Ca2SiO4 (β, larnite, 298 K) was studied experimentally, and its standard entropy equals 30.5 cal/(mol K).